formula & method & pressure derivative of the bulk modulus \\
\hline
CaO (isothermal, 298 K) & experiment & 3.9 \\
Au (Vinet fit, 300 K) & experiment & 5.94 \\
CrO2 & experiment & 5.8 \\
SiO2 (amorphous, fused silica, annealed, initial zero-pressure slope, 298 K) & experiment & -5.37 \\
Mg2SiO4 (Pnma, forsterite) & experiment & 4.3 \\
Te & experiment & 5.3 \\
NaCl (Fm-3m, rock salt, isothermal modulus, 298 K) & experiment & 4.96 \\
CaF2 (298 K) & experiment & 4.917 \\
Ni2Si (Pnma, Pbnm, third-order Birch-Murnaghan fit to 75 GPa) & experiment & 4.5 \\
AgBr & experiment & 6.8 \\
B (γ-B28) & experiment & 2.7 \\
NH4I (6-coordinated) & experiment & 4.2 \\